Reported measurements

When CaCO3(H2O) is measured, the unit cell is a = 6.15 Å, c = 7.61 Å.

Researchers measured Ag2PbSiS4 (orthorhombic) and found that its unit cell is a = 9.87 Å, b = 9.87 Å, c = 6.979 Å.